{"formula": "Zr5Si3 (hexagonal)", "source": "measured", "unit cell": "a = 7.885 Å"}
{"formula": "RbBr (Fm-3m, NaCl structure)", "source": "measured", "unit cell": "a = 6.87 Å"}
{"formula": "Nb2O5 (powder, N)", "source": "measured", "unit cell": "a = 28.53 Å, b = 3.827 Å, c = 17.58 Å"}
{"formula": "CaSi2 (R-3m, C12)", "source": "measured", "unit cell": "a = 3.88 Å, c = 30.4 Å"}
{"formula": "KTb(SO4)2 (powder, triclinic)", "source": "measured", "unit cell": "a = 6.833 Å, b = 5.345 Å, c = 8.89 Å"}
{"formula": "Fe2N (film, orthorhombic)", "source": "measured", "unit cell": "a = 4.819 Å, b = 2.758 Å, c = 4.419 Å"}
{"formula": "ZnAs2 (monoclinic)", "source": "measured", "unit cell": "c = 8.01 Å"}
{"formula": "TiC (Fm-3m, NaCl type, 298 K)", "source": "measured", "unit cell": "a = 4.318 Å"}
{"formula": "LiC18 (P6/mmm)", "source": "measured", "unit cell": "a = 4.288 Å, c = 7.07 Å"}
{"formula": "Ce3S4 (I-43d, Th3P4 type)", "source": "measured", "unit cell": "a = 8.608 Å"}
{"formula": "CsBrO3 (R3m)", "source": "measured", "unit cell": "a = 6.507 Å, c = 8.232 Å"}
{"formula": "Al(NO3)3(H2O)9 (monoclinic)", "source": "measured", "unit cell": "b = 9.607 Å"}
{"formula": "NH4H2AsO4 (tetragonal, paraelectric, 298 K)", "source": "measured", "unit cell": "a = 7.694 Å, c = 7.72 Å"}
{"formula": "Ti2AlN (hexagonal H phase)", "source": "measured", "unit cell": "c = 13.619 Å"}
{"formula": "WO2 (monoclinic, MoO2 type)", "source": "measured", "unit cell": "a = 5.56 Å, b = 4.884 Å, c = 5.546 Å"}
{"formula": "ZnS (P63mc, wurtzite)", "source": "measured", "unit cell": "a = 3.822 Å, c = 6.259 Å"}
{"formula": "Li0.78CoO2 (R-3m)", "source": "measured", "unit cell": "a = 2.812 Å, c = 14.25 Å"}
{"formula": "MnP (MnP type (B31))", "source": "measured", "unit cell": "a = 5.91 Å, b = 5.25 Å, c = 3.17 Å"}
{"formula": "ZnIn2S4 (polytype VI_c)", "source": "measured", "unit cell": "c = 74.04 Å"}
{"formula": "PuSi2 (I41/amd, ThSi2 type)", "source": "measured", "unit cell": "a = 3.98 Å, c = 13.58 Å"}
{"formula": "BeCu (Pm-3m, CsCl type)", "source": "measured", "unit cell": "a = 2.698 Å"}
{"formula": "PrFe12B6 (R-3m, SrNi12B6 type, metastable, alpha-Fe impurity, 201 K)", "source": "measured", "unit cell": "a = 9.602 Å, c = 7.554 Å"}
{"formula": "Si (873 K)", "source": "measured", "unit cell": "a = 5.439 Å"}
{"formula": "SiC (F-43m, β, cubic)", "source": "measured", "unit cell": "a = 4.352 Å"}
{"formula": "Na2Pd(CN)4(H2O)3 (triclinic cell, Z = 4)", "source": "measured", "unit cell": "a = 15.45 Å, b = 9.05 Å, c = 7.42 Å"}
{"formula": "Se (286 K)", "source": "measured", "unit cell": "a = 4.35 Å, c = 4.95 Å"}
{"formula": "Cu(UO2)2(SiO3)2(OH)2(H2O)5 (cuprosklodowskite)", "source": "measured", "unit cell": "a = 9.21 Å, b = 6.63 Å, c = 7.06 Å"}
{"formula": "KNiF3 (perovskite, cubic or pseudocubic cell)", "source": "measured", "unit cell": "a = 4.013 Å"}
{"formula": "Zn2In2S5 (hexagonal, polytypes IIIa and IIIb)", "source": "measured", "unit cell": "c = 46.27 Å"}
{"formula": "MnPtF6 (R-3, powder, LiSbF6 type)", "source": "measured", "unit cell": "a = 5.09 Å, c = 14.23 Å"}
{"formula": "CdTiO3 (R-3, powder, ilmenite)", "source": "measured", "unit cell": "a = 5.234 Å, c = 14.822 Å"}
{"formula": "Cs2GeCl6 (Fm-3m, K2PtCl6 type)", "source": "measured", "unit cell": "a = 10.23 Å"}